Laboratory data

Experiment gives MgF2 (bulk value) a static permittivity of 5. Experiment gives Sm2Ba(Cu0.5Zn0.5)O5 (ceramic, microwave frequency) a static permittivity of 13.42. Experiments find that CaCO3 (aragonite, natural crystal, Drensteinfurt, newer method, along b) has a static permittivity of 7.7. Experiment gives CdS a static permittivity of 8.28. Experiments find that LiBr (Fm-3m, NaCl structure, 75 K) has a static permittivity of 12.22. Experiment gives TiO2 (P42/mnm, rutile, at 100 kHz, in the basal plane, 298 K) a static permittivity of 86. Experiments find that Ba0.85Ca0.15Zr0.1Ti0.9O3 (ceramic, doped with 0.3 wt% Li2CO3) has a static permittivity of 4394. Experiment gives Bi3NdTi3O12 (ceramic, plate-like grains) a static permittivity of 160. Experiments find that AlP (F-43m, zincblende) has a static permittivity of 9.6. Experiment gives Pb0.85Sr0.15ZrO3 (ceramic) a static permittivity of 81. Experiments find that Al2O3 (ceramic, 99.5% alumina, density 3.83 g/cm3, at 1 kHz, 296 K) has a static permittivity of 9.55. Experiments find that (Na0.5Bi0.5)0.95Ba0.05TiO3 (R3m, rhombohedral perovskite, along [001]) has a static permittivity of 1050.